Laboratory data

In the laboratory, U6Ni (body-centered tetragonal) shows a unit cell of a = 10.37 Å, c = 5.21 Å.